## Si (guest-free clathrate Si136)
Measured results
band gap: 1.9 eV

## Al2O3 (film)
Measured results
band gap: 7.9 eV

## Bi2O3 (δ, indirect)
Measured results
band gap: 2.8 eV

## Ag2S (n-type)
Measured results
band gap: 1.2 eV

## ZnSe (F-43m, zincblende, low temperature, from exciton spectra)
Measured results
band gap: 2.8 eV

## CdSe (P63mc, wurtzite)
Measured results
band gap: 1.7 eV

## Bi0.805Sb0.195 (thermal gap, low temperature, resistance vs temperature)
Measured results
band gap: 0.011 eV

## Mg2Sn (indirect, 0 K)
Measured results
band gap: 0.3 eV